Measured properties

Cr2Ge2Te6 (exfoliated bilayer, in 0.075 T field, approximate) by measurement -> Curie temperature 30 K
La0.7Pb0.3MnO3 by measurement -> Curie temperature 347 K
Dy (P63/mmc, α, hcp, first-order, from helicoidal antiferromagnetic) by measurement -> Curie temperature 86 K
La0.7Sr0.3CoO3 by measurement -> Curie temperature 220 K